- CdTe (n-type, with Cu, 300 K): Schottky barrier for electrons (measured) 0.82 eV
- GaAs (n-type; average where reported values spread, with Ag, 300 K): Schottky barrier for electrons (measured) 1 eV
- CdTe (low-resistivity n-type, with Au): Schottky barrier for electrons (measured) 0.63 eV
- GaAs ((110) face, n-type, atomically clean surface, with W, 300 K): Schottky barrier for electrons (measured) 0.71 eV
- SiC (P63mc, (000-1) face, 6H, n-type, C-face, as-deposited contact, with Pd): Schottky barrier for electrons (measured) 1.6 eV
- ZnO (n-type, highest reported value, with Ag, 300 K): Schottky barrier for electrons (measured) 0.68 eV
- GaAs (n-type, NH4OH:H2O2:H2O etched (residual oxide 8-10 A), as-deposited contact, with Ti): Schottky barrier for electrons (measured) 0.72 eV
- TiO2 (P42/mnm, film, rutile, effective barrier, thermally grown oxide on Ti, with Ni, 298 K): Schottky barrier for electrons (measured) 1.1 eV
- GaN (1.5e+17 carriers per cm³, n-type, ideality factor 1.1, with Re): Schottky barrier for electrons (measured) 0.82 eV
- ZnSe (n-type, with Au): Schottky barrier for electrons (measured) 1.5 eV
- ZnO (vacuum-cleaved surface, with Ag, 298 K): Schottky barrier for electrons (measured) 0.68 eV
- Si (n-type, sputtered TiN, after vacuum annealing at 600 C, with TiN): Schottky barrier for electrons (measured) 0.55 eV
- InP ((100) face, n-type, chemically etched surface, with Ag, 300 K): Schottky barrier for electrons (measured) 0.41 eV
- Si (n-type, approximate, with Cr, 300 K): Schottky barrier for electrons (measured) 0.61 eV
- SiC (6H, n-type, with Al, 300 K): Schottky barrier for electrons (measured) 0.92 eV
- GaN (film, n-type, with Pt): Schottky barrier for electrons (measured) 1.1 eV
- Si ((100) face, interface passivated by Cl implant, 1e15 cm-2, with NiSi): Schottky barrier for electrons (measured) 0.08 eV
- HfO2 (film, ALD film on (100) Si, with Au): Schottky barrier for electrons (measured) 3.7 eV
- Si (n-type, with HfSi): Schottky barrier for electrons (measured) 0.45 eV
- GaAs (n-type, with Bi, 300 K): Schottky barrier for electrons (measured) 0.89 eV
- GaAs (film, 1e+16 carriers per cm³, MOCVD-grown GaAs, metal deposited in UHV, with Re): Schottky barrier for electrons (measured) 0.87 eV
- Si (n-type, ~0.5 ohm cm, with Cu): Schottky barrier for electrons (measured) 0.62 eV
- ZnO (n-type, with Au): Schottky barrier for electrons (measured) 0.71 eV
- Ge (n-type, with Ru, 300 K): Schottky barrier for electrons (measured) 0.38 eV